Measured properties

Cu2MnAl (Heusler alloy, approximate composition) by measurement -> magnetic order ferromagnetic
Ca2Fe1.33Mn0.67O5 (brownmillerite, Gy-type) by measurement -> magnetic order antiferromagnetic
Rb2NiF4 by measurement -> magnetic order antiferromagnetic
Fe1.05Te by measurement -> magnetic order antiferromagnetic
Ba5Co5ClO13 (10H) by measurement -> magnetic order antiferromagnetic
ZrZn2 (weak itinerant) by measurement -> magnetic order ferromagnetic
MnVO3 (perovskite type, orthorhombic (II), some uncompensated magnetism at low temperature) by measurement -> magnetic order antiferromagnetic
Fe2Mo(CN)7(H2O)8 by measurement -> magnetic order ferromagnetic
Mn0.97CoGe1.03 (polycrystal) by measurement -> magnetic order ferromagnetic
NiCo (fcc) by measurement -> magnetic order ferromagnetic
NiCl2 (layered hexagonal) by measurement -> magnetic order antiferromagnetic
TbPO4 (zircon type, moments along c below TN1, tilted off c with monoclinic distortion below TN2) by measurement -> magnetic order antiferromagnetic
CrN (Pnma, orthorhombic Pnma) by measurement -> magnetic order antiferromagnetic
BiFeO3 (long-period cycloidal spiral) by measurement -> magnetic order antiferromagnetic
CoFeNi (Fm-3m, polycrystal, fcc) by measurement -> magnetic order ferromagnetic
Tb2.5Er0.5Fe5O12 (Ia-3d, garnet) by measurement -> magnetic order ferrimagnetic
CrUO4 (Pbcn, orthorhombic Pbcn) by measurement -> magnetic order antiferromagnetic
Tb0.2Gd0.8 (P63/mmc, hcp) by measurement -> magnetic order ferromagnetic
CoFeNiAl2Cr (Im-3m, polycrystal, bcc, 5 K) by measurement -> magnetic order ferromagnetic
RbVCl3 (CsNiCl3 type) by measurement -> magnetic order antiferromagnetic
GdBa2Cu3O7 (rare-earth sublattice, superconducting, slightly oxygen-deficient) by measurement -> magnetic order antiferromagnetic
Y3Ni7B2C (P63/mmc, with cluster glass contribution) by measurement -> magnetic order ferromagnetic
CrCl3 (A-type) by measurement -> magnetic order antiferromagnetic
Tb2O3 (cubic (C)) by measurement -> magnetic order antiferromagnetic
USb0.8Te0.2 by measurement -> magnetic order ferromagnetic
Pr2CuO4 (T') by measurement -> magnetic order antiferromagnetic
CrS (monoclinic) by measurement -> magnetic order antiferromagnetic
EuC6 (stage-1 graphite intercalation compound, triangular spin lattice, zero field) by measurement -> magnetic order antiferromagnetic
CrS1.194 (polycrystal, NiAs type with ordered vacancies (Cr5S6), below about 158 K; ferrimagnetic from there to 305 K) by measurement -> magnetic order antiferromagnetic
LaFeAsO (ZrCuSiAs type, stripe-like (C-type)) by measurement -> magnetic order antiferromagnetic
CaMnBi2 (P4/nmm, ZrCuSi2 type) by measurement -> magnetic order antiferromagnetic
Cu3Co2SbO6 (C2/c, monoclinic delafossite-derived) by measurement -> magnetic order antiferromagnetic